Measured properties

composition & method & static permittivity \\
\hline
Si3N4 (amorphous, film, reactively sputtered) & experiment & 9 \\
Al2O3 (R-3c, ceramic, corundum, approximate, microwave dielectric ceramic) & experiment & 10 \\
KAl3Si3O10(OH)2 (muscovite, at 50 Hz to 100 MHz, 293 K) & experiment & 7 \\
ZnS (cubic, constant stress, 298 K) & experiment & 8.27 \\
BN (ceramic, hexagonal, hot-pressed, field parallel to pressing direction, 100 Hz to 100 MHz, 298 K) & experiment & 4.15 \\
Ba0.6Sr0.4TiO3 (film, undoped, at 100 MHz, polycrystalline film annealed at 750 C) & experiment & 450 \\
CdSe (300 K) & experiment & 9.6 \\
AlSb (F-43m, zincblende, 300 K) & experiment & 11.21 \\